Pr (Im-3m, polycrystal, bcc, for Au, 1073 to 1183 K) | experimental | diffusion prefactor D0 0.033 cm²/s
Ti (polycrystal, beta, for C, 1373 to 1873 K) | experimental | diffusion prefactor D0 0.00302 cm²/s
MgO (for Mg) | experimental | diffusion prefactor D0 8.44e-06 cm²/s
Ge (for Li) | experimental | diffusion prefactor D0 0.0025 cm²/s
Si (extrinsic, oxidation-enhanced, dry O2 anneal, for P, along [111], 1273 to 1473 K) | experimental | diffusion prefactor D0 0.00046 cm²/s
Pb (for Sn, 468 to 595 K) | experimental | diffusion prefactor D0 0.29 cm²/s
Cu1.96Se (polycrystal, for Cu, 853 to 1023 K) | experimental | diffusion prefactor D0 0.0009 cm²/s
Si (interstitial Ni, for Ni, 938 to 1158 K) | experimental | diffusion prefactor D0 0.000169 cm²/s
Fe0.233V0.767 (polycrystal, 75 wt% V, for V, 1233 to 1466 K) | experimental | diffusion prefactor D0 34700 cm²/s
Si (low-concentration P, intrinsic thermal diffusion, for P) | experimental | diffusion prefactor D0 3.85 cm²/s
YbPO4 (I41/amd, zircon structure, 3He, synthetic, preferentially perpendicular to c, for He, in the basal plane) | experimental | diffusion prefactor D0 388 cm²/s
U (P42/mnm, polycrystal, β, for U, 963 to 1023 K) | experimental | diffusion prefactor D0 0.0028 cm²/s
Si (for Na) | experimental | diffusion prefactor D0 0.0016 cm²/s
Au0.726Ag0.274 (198Au tracer, for Au, 990 to 1265 K) | experimental | diffusion prefactor D0 0.041 cm²/s
Al (interdiffusion, extrapolated to 0 at.% Mg, for Mg, 690 to 818 K) | experimental | diffusion prefactor D0 0.42 cm²/s
Tl (α, for Tl, along c, 408 to 503 K) | experimental | diffusion prefactor D0 0.4 cm²/s